{"formula": "Nb2O5 (doubly ionised vacancy, oxygen released as 1/2 O2 gas, for O)", "source": "measured", "vacancy formation energy [eV]": 4.4}
{"formula": "Cd (recommended monovacancy formation enthalpy)", "source": "measured", "vacancy formation energy [eV]": 0.41}
{"formula": "Cu (fcc)", "source": "measured", "vacancy formation energy [eV]": 1.24}
{"formula": "Mo (Im-3m, bcc)", "source": "measured", "vacancy formation energy [eV]": 3.1}
{"formula": "Ni (Fm-3m, fcc)", "source": "measured", "vacancy formation energy [eV]": 1.58}
{"formula": "Si (for Si)", "source": "measured", "vacancy formation energy [eV]": 3.6}
{"formula": "Mg", "source": "measured", "vacancy formation energy [eV]": 0.8}
{"formula": "W (Im-3m, bcc)", "source": "measured", "vacancy formation energy [eV]": 3.67}
{"formula": "Mg (single-vacancy assignment uncertain)", "source": "measured", "vacancy formation energy [eV]": 0.89}
{"formula": "Au (recommended value)", "source": "measured", "vacancy formation energy [eV]": 0.95}
{"formula": "Mo", "source": "measured", "vacancy formation energy [eV]": 3.2}
{"formula": "Ni (fcc)", "source": "measured", "vacancy formation energy [eV]": 1.55}